Reported measurements

Pd (3s, approximate, relative to Fermi level, for Pd) by measurement -> core-level binding energy 673 eV
SiO2 (quartz, 2s, for Si) by measurement -> core-level binding energy 154.4 eV
Te (3d, for Te) by measurement -> core-level binding energy 583.7 eV
Tb (4s, multiplet split, for Tb) by measurement -> core-level binding energy 396 eV
PtO2 (4f7/2, for Pt) by measurement -> core-level binding energy 74.1 eV
(NH4)2U2O7 (4f7/2, for U) by measurement -> core-level binding energy 384.1 eV
TiO2 (1s, bulk component, for O) by measurement -> core-level binding energy 529.83 eV
CuO (O 1s, for O) by measurement -> core-level binding energy 529.6 eV
V (2p1/2, for V) by measurement -> core-level binding energy 521 eV
As (3s, for As) by measurement -> core-level binding energy 204.7 eV
Y2O3 (film, O 1s, Y-O bond component, C 1s reference at 285 eV, for O) by measurement -> core-level binding energy 529 eV
U (5d3/2, for U) by measurement -> core-level binding energy 102.7 eV
NiO (2p3/2, Ni2+ component, slightly Ni-deficient NiO, for Ni) by measurement -> core-level binding energy 853.7 eV
Pd (3d5/2, for Pd) by measurement -> core-level binding energy 335.3 eV
PbO2 (film, 4f7/2, Pb4+ component, electrodeposited non-stoichiometric coating, for Pb) by measurement -> core-level binding energy 137.07 eV
NaAlSi3O8 (albite, 1s, referenced to Si 2p at 102.0 eV, for O) by measurement -> core-level binding energy 531 eV